Reported measurements

composition & method & melting point [°C] \\
\hline
TlNO3 & experiment & 206.5 \\
Mg3Bi2(NO3)12(H2O)24 & experiment & 71 \\
Zn2SiO4 (hexagonal) & experiment & 1509 \\
KOH(H2O) (congruent, hydrate) & experiment & 143 \\
VF3 (R-3c, rhombohedral) & experiment & 1406 \\
ThC1.8 (maximum of the system) & experiment & 2670 \\
Mg2P2O7 & experiment & 1395 \\
HPF6(H2O)6 & experiment & 31.5 \\
TiPt3 (Pm-3m, γ, Cu3Au type, congruent) & experiment & 1950 \\
Pu (ε, cubic) & experiment & 639.5 \\
MnSO4 & experiment & 1030 \\
Rb2S4 & experiment & 160 \\
K2MgCl4 & experiment & 433 \\
LiClO3(H2O)3 & experiment & 8 \\
CuCl & experiment & 421 \\
Tl4GeS4 & experiment & 404 \\
UB12 (cubic UB12 type, congruent) & experiment & 2235 \\
AgCd2InSe4 (P63mc, wurtzite, approximate) & experiment & 1000 \\
H2SO4(H2O) & experiment & 8.4 \\
NaCl (halite) & experiment & 801 \\
PrBr3 & experiment & 699 \\
P4S7 (monoclinic) & experiment & 310 \\
ZrN & experiment & 2880 \\
NiBr2 (R-3m, CdCl2 type) & experiment & 963 \\
HBO2 (II) & experiment & 200.9 \\
HBr (solid) & experiment & -88.5 \\
CrS (monoclinic) & experiment & 1567 \\
Cu (oxygen-free copper, 99.92% min) & experiment & 1083 \\
SO3 (γ, orthorhombic) & experiment & 16.8 \\
U3Sn5 (incongruent) & experiment & 1380 \\
RbSrBr3 (congruent) & experiment & 558 \\
Ta3B2 & experiment & 2120 \\